formula & method & unit cell \\
\hline
Fe1.02Mn0.94Mg0.04SiO4 (olivine, 297 K) & experiment & a = 4.844 Å, b = 10.577 Å, c = 6.146 Å \\
Na2Ca2Si9Al6O30(H2O)8 (mesolite) & experiment & a = 56.7 Å, b = 6.54 Å, c = 18.44 Å \\
HgO2 (β) & experiment & a = 6.08 Å, b = 6.01 Å, c = 4.8 Å \\
Pr0.64Ca0.36MnO3 (orthorhombic) & experiment & a = 5.413 Å, b = 5.442 Å, c = 7.676 Å \\
Ge7Sb2Te10 (cubic, high-temperature modification) & experiment & a = 5.992 Å \\
(Ti0.5Nb0.5)2AlC (P63/mmc, powder, 211 MAX) & experiment & c = 13.79 Å \\
CuFe2O4 (tetragonal) & experiment & a = 8.22 Å, c = 8.7 Å \\
Pr3Ni13B2 (P6/mmm, 298 K) & experiment & c = 10.929 Å \\
ZnTe(N2H4)2 (α) & experiment & a = 7.216 Å, b = 11.544 Å, c = 7.391 Å \\
KNbO3 (P4mm, tetragonal, phase above 224 C) & experiment & a = 3.997 Å, c = 4.064 Å \\
Al3U (Pm-3m, ordered Cu3Au type) & experiment & a = 4.254 Å \\
RbMnTi3O8 (hollandite type, idealised formula, actual phase Rb-deficient RbxMnxTi4-xO8) & experiment & a = 10.206 Å, c = 2.957 Å \\
EuLiO2 (γ-RELiO2, Pbnm setting) & experiment & a = 5.335 Å, c = 3.471 Å \\
Rb3CeF7 (cubic, (NH4)3ZrF7 type) & experiment & a = 9.537 Å \\
CrICl2 & experiment & a = 6.24 Å, c = 18.7 Å \\
Na2Nd(NO3)5(H2O) (P2/a setting, c unique, gamma 90.74 deg) & experiment & a = 15.147 Å, b = 21.216 Å, c = 7.903 Å \\
CeNi4B (P6/mmm, 298 K) & experiment & c = 6.984 Å \\
CsHgBr3 (perovskite, distorted perovskite, multiple cell) & experiment & a = 11.54 Å, b = 11.54 Å, c = 11.54 Å \\
Mg4(PO4)2(OH)F (althausite) & experiment & a = 8.258 Å, b = 6.054 Å, c = 14.383 Å \\
NH4NO3 (III) & experiment & b = 5.845 Å \\
Fe67.5Nb32.5 (P63/mmc, C14 Laves) & experiment & a = 4.838 Å, c = 7.885 Å \\
Y(ClO4)3(H2O)6 (Fm-3m) & experiment & a = 11.9 Å \\
LiHo3GeS7 (hexagonal) & experiment & a = 9.727 Å, c = 5.827 Å \\
Ba2TiO4 (β-K2SO4 type) & experiment & a = 6.12 Å, b = 7.7 Å, c = 10.5 Å \\